## BaF2 (Fm-3m, fluorite, dilute Y-, La- or U-doped solid solution, for F)
Experimental results
interstitial migration energy: 0.714 eV

## AgCl (for Ag)
Experimental results
interstitial migration energy: 0.018 eV

## Cu (approximate, low-temperature recovery step attributed to interstitials, for Cu)
Experimental results
interstitial migration energy: 0.1 eV

## SrF2 (from mobility, equal vacancy and interstitial mobility assumed, for F, 723 to 973 K)
Experimental results
interstitial migration energy: 1.0364 eV